Aluminium (Al) is metallic, so its bandgap is 0 eV. Aluminum nitride (AlN) (Eg = 6.2 eV) is an insulator.